By experiment, one obtains for Nb2AsC (along c) a linear thermal expansion coefficient of 11 10⁻⁶/K. By experiment, one obtains for SrAl0.5Ta0.5O3 (cubic perovskite, 300 K) a linear thermal expansion coefficient of 9.7 10⁻⁶/K. Measurements on PuO2 (1273 K) yield a linear thermal expansion coefficient of 13 10⁻⁶/K. Measurements on ZrC (293 to 1573 K) yield a linear thermal expansion coefficient of 7.2 10⁻⁶/K. Measurements on BeO (ceramic, ceramic of 2.80 g/cm3, 298 to 973 K) yield a linear thermal expansion coefficient of 8.4 10⁻⁶/K. By experiment, one obtains for BN (ceramic, hexagonal, approximate) a linear thermal expansion coefficient of 2 10⁻⁶/K. Measurements on U (orthorhombic, along b, 400 K) yield a linear thermal expansion coefficient of -1 10⁻⁶/K. Measurements on MgO (mean over a temperature range) yield a linear thermal expansion coefficient of 14 10⁻⁶/K.